Experimental results

Experiment gives SiC (ceramic, densified with 1.65 wt% Al at 1950 C, mixed 6H/4H/15R polytypes, 298 K) a Vickers hardness of 22.6 GPa.
Experiment gives C (Fd-3m, diamond) a Vickers hardness of 78.4 GPa.
Experiments find that ZrN (δ) has a Vickers hardness of 12.2 GPa.
Experiment gives Si3N4 (ceramic, β) a Vickers hardness of 25 GPa.
Experiment gives TaC0.83 (Fm-3m, B1, approximate maximum, composition TaC0.81-0.84) a Vickers hardness of 29 GPa.
Experiment gives Ti0.2257Zr0.1804Nb0.1939N0.4000 (film, fcc, vacuum-arc nanocrystalline coating, 0.05 kgf load) a Vickers hardness of 40.21 GPa.
Experiments find that BN (F-43m, cubic) has a Vickers hardness of 47 GPa.
Experiment gives TiB2 (ceramic, load 5 N, 96% dense, high-pressure sintered from 400 nm powder, 293 K) a Vickers hardness of 18.2 GPa.
Experiments find that Si3N4 (ceramic, β, hot-pressed at 1800 C, glassy phase, load over projected area) has a Vickers hardness of 15.9 GPa.
Experiments find that SiO2 (amorphous, load 981 mN) has a Vickers hardness of 7.53 GPa.
Experiments find that Ti0.2091Zr0.2038Nb0.1999N0.3872 (film, fcc, vacuum-arc nanocrystalline coating, 0.05 kgf load) has a Vickers hardness of 37.21 GPa.
Experiment gives B4C (ceramic, 19.6 N load, 99.9% dense, 298 K) a Vickers hardness of 33.5 GPa.
Experiment gives Al13Fe4 (λ, 298 K) a Vickers hardness of 10.7 GPa.
Experiment gives Cr7C3 (load 0.03 kgf) a Vickers hardness of 19.1 GPa.
Experiment gives Cu (polycrystal, nanocrystalline, maximum at 10.5 nm grain size, 300 K) a Vickers hardness of 2.65 GPa.
Experiment gives Cu3AsS4 (298 K) a Vickers hardness of 2 GPa.
Experiments find that SrHfO3 (ceramic, orthorhombic perovskite, 91% dense, 1 kgf load, 298 K) has a Vickers hardness of 9.3 GPa.
Experiments find that VC0.84 (ordered V6C5 domains 4.5 um, cooled at 9.5 K/s) has a Vickers hardness of 22.1 GPa.
Experiment gives Al2O3 (ceramic, commercial F99 alumina) a Vickers hardness of 16 GPa.
Experiment gives WC (ceramic, 98.6% dense, 0.1 um initial grain size, 298 K) a Vickers hardness of 25.7 GPa.
Experiment gives Al2O3 (R-3c, ceramic, corundum, >99.8% pure, 1.7 um grains) a Vickers hardness of 20 GPa.
Experiment gives Cr2AlC (polycrystal) a Vickers hardness of 5.5 GPa.
Experiment gives SiC (ceramic, hot pressed with 2.5 wt% AlN, 0.5 wt% B4C, 2 wt% C, mixed 4H/6H, 1 kgf load) a Vickers hardness of 22.7 GPa.
Experiment gives W a Vickers hardness of 3.43 GPa.